Laboratory data

- Y (hexagonal, 298 K): elastic constant C44 (measured) 24.3 GPa
- AgCl (295 K): elastic constant C44 (measured) 6.2 GPa
- NH4H2PO4 (293 K): elastic constant C44 (measured) 8.56 GPa
- CaMgSi2O6 (diopside, 298 K): elastic constant C44 (measured) 74 GPa
- Nb (bcc): elastic constant C44 (measured) 28 GPa
- Ag0.98Au0.02 (294 K): elastic constant C44 (measured) 46.82 GPa
- C (Fd-3m, diamond): elastic constant C44 (measured) 570 GPa
- KBr: elastic constant C44 (measured) 5 GPa